What is the energy gap of U2PtC2? It has none, as it is a metal. UNi2Ga is a metal, with no energy gap.